Values from experiment

ZnO ((0001) face, hydrogen peroxide treated, ideality factor 1.15, with Pt) by measurement -> Schottky barrier for electrons 0.89 eV
ZnO (vacuum-cleaved surface, with Cu, 298 K) by measurement -> Schottky barrier for electrons 0.45 eV
Si (n-type, with Mo) by measurement -> Schottky barrier for electrons 0.6 eV
GaP ((100) face, n-type, chemically etched, heated to 120 C in vacuum before metallisation, with Au, 300 K) by measurement -> Schottky barrier for electrons 1.3 eV
ZnO (film, typical value, reactively sputtered (oxidised) metal contact, with Ag) by measurement -> Schottky barrier for electrons 0.95 eV
Si (n-type, about 0.5 ohm cm, with Ag) by measurement -> Schottky barrier for electrons 0.79 eV
Ge (n-type, with Fe, 300 K) by measurement -> Schottky barrier for electrons 0.42 eV
CdSe (vacuum-cleaved surface, with Cu, 298 K) by measurement -> Schottky barrier for electrons 0.33 eV
Al2O3 (film, oxide deposited at 900 C, with Al) by measurement -> Schottky barrier for electrons 3.2 eV
GaAs (n-type, with NiAs) by measurement -> Schottky barrier for electrons 0.73 eV
Si (n-type, etched surface, with Ag) by measurement -> Schottky barrier for electrons 0.56 eV
Si ((111) face, 1x1 interface structure, after annealing, with Ag) by measurement -> Schottky barrier for electrons 0.74 eV
Ga2O3 (C2/m, 1.1e+17 carriers per cm³, β, n-type, e-beam evaporated contact, ideality factor 1.05, with Pd) by measurement -> Schottky barrier for electrons 1.3 eV
In0.53Ga0.47As (n-type, surface phosphidized by phosphine plasma, with Au) by measurement -> Schottky barrier for electrons 0.7 eV
GaAs ((100) face, n-type, CE surface, with Ag, 300 K) by measurement -> Schottky barrier for electrons 0.85 eV
Si ((111) face, n-type, with NiAl3) by measurement -> Schottky barrier for electrons 0.76 eV
Si ((100) face, n-type, with Ag) by measurement -> Schottky barrier for electrons 0.66 eV
GaAs (n-type, after heat treatment at 250 C, ideality factor 1.01, with Au) by measurement -> Schottky barrier for electrons 0.82 eV
CdTe (n-type, with Pd) by measurement -> Schottky barrier for electrons 0.74 eV
InP ((100) face, As-stabilized (2x4) surface, chemisorbed As, with Ag) by measurement -> Schottky barrier for electrons 0.38 eV
GaAs ((110) face, n-type, clean UHV-cleaved surface, unannealed, with Al, I-V) by measurement -> Schottky barrier for electrons 0.83 eV
Si (n-type, about 0.5 ohm cm, with Al) by measurement -> Schottky barrier for electrons 0.7 eV
SiO2 (amorphous, film, with Mg) by measurement -> Schottky barrier for electrons 2.5 eV
Si ((111) face, n-type, with Mg) by measurement -> Schottky barrier for electrons 0.62 eV